Measured properties

formula, source, elastic constant C44 [GPa]
Al2O3 (500 K), experimental, 142.56
"W (cubic, 298 K)", experimental, 157
KCl0.832Br0.168 (298 K), experimental, 6.07
"Cd0.7Mn0.3Te (F-43m, zincblende)", experimental, 18.9
"CdTe (F-43m, zinc blende, 298 K)", experimental, 20.18
Mg, experimental, 17
"Si (Fd-3m, diamond, 1164 K)", experimental, 73.2
"Si (p-type, 0.22 ohm cm, 298 K)", experimental, 79.02
"KBr (Fm-3m, rocksalt, low-temperature limit)", experimental, 5.1
"Ca3Cr2Si3O12 (uvarovite, garnet, 298 K)", experimental, 84
"CaCO3 (aragonite, 298 K)", experimental, 41
"(Pb0.94Sr0.06)(Ti0.47Zr0.53)O3 (ceramic, poled ceramic, constant field)", experimental, 25.6
"CdF2 (Fm-3m, fluorite, 300 K)", experimental, 21.75
"Mo (Im-3m, bcc, 1273 K)", experimental, 99
Be, experimental, 166
"Pb (Fm-3m, fcc, 600.5 K)", experimental, 10.23
"Si (Fd-3m, cubic diamond, 298 K)", experimental, 79.6
Fe0.83Ga0.17, experimental, 127
Ni (298 K), experimental, 118
"V (adiabatic, 0 K)", experimental, 46
"Si (cubic, 298 K)", experimental, 79.5
Nb, experimental, 31
CaF2 (220 K), experimental, 34.49
Si, experimental, 79.8
"LiF (Fm-3m, NaCl structure, 1023 K)", experimental, 48.7
"C (P63/mmc, graphite)", experimental, 3.84
Ti0.27V0.73 (β (bcc)), experimental, 41.48
Pu (fcc), experimental, 34
RbBr (220 K), experimental, 3.87
W (298 K), experimental, 151
"AlAs (F-43m, zincblende)", experimental, 54.2
Si (4 K), experimental, 80.36